formula, source, superconducting temperature [K]
Nb0.9844Ta0.0156, measured, 8.76